Experiments find that CdCsP3O9 has a unit cell of a = 7.507 Å, b = 12.68 Å, c = 9.533 Å.
Experiment gives GaAs (F-43m, zincblende) a unit cell of a = 5.651 Å.
Experiment gives Co(H2O)2B2P2O8(OH)2(H2O) (monoclinic) a unit cell of a = 7.741 Å, b = 14.697 Å, c = 8.222 Å.
Experiments find that TiS (P63/mmc, NiAs type) has a unit cell of a = 3.3 Å, c = 6.44 Å.
Experiments find that Bi2Se2Te (R-3m, skippenite) has a unit cell of a = 4.183 Å, c = 29.12 Å.
Experiment gives LaTm3S6 (monoclinic) a unit cell of a = 10.91 Å, b = 11.22 Å, c = 3.96 Å.
Experiment gives ZnS (F-43m, sphalerite, natural sphalerite with minor Fe and Cd, heated in air, 948 K) a unit cell of a = 5.443 Å.
Experiments find that La0.6Sr0.4MnO3 (perovskite, pseudocubic cell) has a unit cell of a = 3.88 Å.
Experiments find that RhMn (Pm-3m, β (CsCl type), quenched from 900/550 °C) has a unit cell of a = 3.051 Å.
Experiment gives Hg0.8Ga1.6In1.2S5 (hexagonal) a unit cell of a = 3.82 Å, c = 30.929 Å.
Experiments find that Ca(H2PO4)2(H2O) (triclinic) has a unit cell of a = 5.61 Å.
Experiment gives Mn3Ge (D0_22, composition Mn3.4Ge, fct subcell, half the D0_22 c axis) a unit cell of c = 3.631 Å.
Experiment gives Ta22W4O67 a unit cell of a = 6.136 Å, b = 47.4 Å, c = 3.84 Å.
Experiments find that SrRh2 (Fd-3m, Cu2Mg type (C15)) has a unit cell of a = 7.695 Å.
Experiments find that UPtAl (P-62m, Fe2P type, along a) has a unit cell of a = 7.012 Å.
Experiments find that HgMg3 (P63/mmc, Na3As type) has a unit cell of a = 4.86 Å, c = 8.64 Å.
Experiments find that U4O9 (fluorite-type subcell a0; true supercell is 4a0) has a unit cell of a = 5.439 Å.
Experiments find that Co2SiO4 (olivine) has a unit cell of a = 4.782 Å, b = 10.301 Å, c = 6.003 Å.
Experiment gives CuGd3SnS7 (hexagonal) a unit cell of c = 6.151 Å.
Experiment gives Mn (α, cubic) a unit cell of a = 8.903 Å.
Experiment gives SiP2O7 (K6_1 type, cubic) a unit cell of a = 7.48 Å.
Experiments find that Mg0.88Fe0.12SiO3 (enstatite (orthopyroxene), natural crystal, minor Ca and Al) has a unit cell of a = 18.28 Å, b = 8.83 Å, c = 5.2 Å.
Experiment gives ThSe2 (C23) a unit cell of a = 7.629 Å, b = 4.435 Å, c = 9.085 Å.
Experiment gives ZnS (F-43m, zincblende, 300 K) a unit cell of a = 5.41 Å.